Reported measurements

Q: What superconducting temperature has been measured for La2CuO4 (Cmce, orthorhombic Bmab, oxygen excess delta, superconducting)?
A: 42 K.

Task: give the experimental result for La1.68Nd0.2Sr0.12CuO4.
Answer: superconducting temperature 13 K